Values from experiment

formula & method & defect level above the valence band [eV] \\
\hline
Si (p-type, electron irradiated at 25 K, for interstitial-oxygen complex) & experiment & 0.3 \\
Si (double donor, V+ to V2+, for vacancy) & experiment & 0.13 \\
Si (donor, substitutional, activation energy, for Pt) & experiment & 0.32 \\
Si (donor, 0/+ transition, p-type Czochralski Si, for divacancy) & experiment & 0.19 \\
SiC (P63mc, 6H, shallow boron acceptor, thermal ionisation energy, for B) & experiment & 0.39 \\
Si (acceptor, shallow, for Ga) & experiment & 0.074 \\
Si (donor, (+/0), bistable, for interstitial carbon-substitutional carbon pair) & experiment & 0.09 \\
ZnSe (donor (0/+), substitutional on cation site, for Ti) & experiment & 1.75 \\
Si (acceptor, 0/- level, for Cu) & experiment & 0.49 \\
Cu2O (acceptor, approximate value, for Cu vacancy) & experiment & 0.3 \\
GaAs (D0/D+ mid-gap level, optical threshold, Zn-doped p-type, for As antisite (EL2), 1.7 K) & experiment & 0.74 \\
SiC (film, 4H, acceptor, approximate, Al-doped epilayers, for Al) & experiment & 0.22 \\